Experimental results

Researchers measured Bi3O(OH)(AsO4)2 (at 589 nm, preisingerite) and found that its refractive index is 2.16.
When InAs (at 4000 nm) is measured, the refractive index is 3.5.
Researchers measured SiO2 (at 589 nm, tridymite, natural, orthorhombic, middle principal value) and found that its refractive index is 1.478.
When CaMnSiO4 (at 589 nm, glaucochroite, least principal value) is measured, the refractive index is 1.686.
When NH4NO3 (at 589 nm, tetragonal, stable 84 to 125 C, in the basal plane) is measured, the refractive index is 1.509.
When As2S3 (at 671 nm, orpiment, lithium line, greatest principal value) is measured, the refractive index is 3.02.
When CsI (at 589 nm, 8-coordinate polymorph) is measured, the refractive index is 1.788.
Researchers measured CaMg(CO3)2 (at 589 nm, dolomite, mean of principal indices) and found that its refractive index is 1.62.
Researchers measured ZnFe4(PO4)3(OH)5 (at 589 nm, middle principal value) and found that its refractive index is 1.764.
Researchers measured Li4SiO4 (at 589 nm, greatest principal value) and found that its refractive index is 1.61.
Researchers measured ZnS (infrared optical material) and found that its refractive index is 2.26.
Researchers measured Si (amorphous, at 632.8 nm) and found that its refractive index is 4.206.
When KH2PO4 (at 1152.28 nm, tetragonal, in the basal plane) is measured, the refractive index is 1.4913.
When Si3N4 (amorphous, film, stoichiometric LPCVD film) is measured, the refractive index is 2.
Researchers measured SiC (F-43m, at 620 nm, 3C, 293 K) and found that its refractive index is 2.64.
When PbSeO3 (at 589 nm, molybdomenite, least principal value) is measured, the refractive index is 2.12.
Researchers measured CdHg(SCN)4 (at 706.5 nm, in the basal plane, 293 K) and found that its refractive index is 1.9543.
When Al2O3 (R-3c, sapphire, synthetic) is measured, the refractive index is 1.77.
Researchers measured Ca2MnAl2BSi4O15(OH) (at 589 nm, axinite, Mn end-member, least principal value) and found that its refractive index is 1.678.
When C60 (film) is measured, the refractive index is 2.
When Na2MgB12O20(H2O)8 (at 589 nm, aristarainite) is measured, the refractive index is 1.498.
Researchers measured CaV2O6(H2O)4 (P-1, at 589 nm, rossite, synthetic, middle principal value) and found that its refractive index is 1.77.
Researchers measured EuSe (at 589 nm) and found that its refractive index is 2.51.
When Na2CO3(H2O)7 (at 589 nm, orthorhombic, greatest principal value) is measured, the refractive index is 1.437.
When Cu3(MoO4)2(OH)2 (at 589 nm, least principal value) is measured, the refractive index is 1.93.
Researchers measured (NH4)3H(SO4)2 (at 589 nm, letovicite, natural, middle principal value) and found that its refractive index is 1.516.
When InN (3e+20 carriers per cm³, at 1000 nm, wurtzite, heavily doped, 300 K) is measured, the refractive index is 2.56.
Researchers measured GaAs (film, 1e+16 carriers per cm³, n-type, thin layer, 5-20 um, 297 K) and found that its refractive index is 3.4.
When SiO2 (amorphous, at 589.26 nm, vitreous silica, 298 K) is measured, the refractive index is 1.4584.
Researchers measured Na2Ca(PO4)F (at 589 nm, nacaphite) and found that its refractive index is 1.515.
When FeAl2O4 (Fd-3m, at 589 nm, hercynite) is measured, the refractive index is 1.835.
When Fe3(PO4)2(H2O)8 (at 589 nm, vivianite) is measured, the refractive index is 1.603.